Measured properties

ZnO2(H2O)0.5 (powder) by measurement -> density 3 g/cm³
KCl (sylvine) by measurement -> density 1.97 g/cm³
FeSO4(H2O)7 (298 K) by measurement -> density 1.898 g/cm³
Sr(BrO3)2(H2O) (298 K) by measurement -> density 3.77 g/cm³
CoFe2O4 (spinel, X-ray density) by measurement -> density 5.29 g/cm³
InCl (cubic, 298 K) by measurement -> density 4.19 g/cm³
Ca2(UO2)3(PO4)2(OH)4(H2O)4 (Pbca, phurcalite, calculated from lattice constants) by measurement -> density 4.14 g/cm³
ZnGa2Te4 (defect chalcopyrite, structure type marked uncertain) by measurement -> density 5.67 g/cm³
Po (β, 293 K) by measurement -> density 9.4 g/cm³
CeAl3(PO4)2(OH)6 (florencite) by measurement -> density 3.586 g/cm³
U (Cmcm, α) by measurement -> density 19.12 g/cm³
PuSn3 (Pm-3m, AuCu3 type) by measurement -> density 9.96 g/cm³
Hg (solid, 227 K) by measurement -> density 14.259 g/cm³
Tl2LiGdBr6 (10% Ce-doped) by measurement -> density 5.3 g/cm³
Cu2O (cuprite, 298 K) by measurement -> density 6.14 g/cm³
Pb (approximate value, 298 K) by measurement -> density 11.34 g/cm³
Li (Im-3m, bcc, 78 K) by measurement -> density 0.542 g/cm³
Cu26V2Sn6S32 (cubic, calculated from X-ray lattice parameter) by measurement -> density 4.59 g/cm³
Sr(B(OH)4)2 (monoclinic, X-ray density) by measurement -> density 2.62 g/cm³
TiB2 (hexagonal) by measurement -> density 4.5 g/cm³
BN (cubic) by measurement -> density 3.49 g/cm³
CeB4 (P4/mbm) by measurement -> density 5.74 g/cm³
Pb(OH)Cl (Pnma, laurionite, calculated from X-ray cell) by measurement -> density 6.14 g/cm³
Nb (cubic, 300 K) by measurement -> density 8.578 g/cm³
Fe2O3 (haematite, specific gravity) by measurement -> density 5.2 g/cm³
Ni4B3 (monoclinic, theoretical density from lattice) by measurement -> density 7.43 g/cm³
InPrSe3 (hexagonal, directly measured density, not X-ray) by measurement -> density 5.94 g/cm³
Ca4Si3O9(OH)2 (P-1, foshagite, calculated from X-ray cell) by measurement -> density 2.74 g/cm³
Ni (polycrystal, 99.9% pure, annealed) by measurement -> density 8.91 g/cm³
K2(UO2)(SO4)2(H2O)2 by measurement -> density 3.36 g/cm³
VC (Fm-3m, NaCl type) by measurement -> density 5.7 g/cm³
Cu (native copper, from specific gravity) by measurement -> density 8.9 g/cm³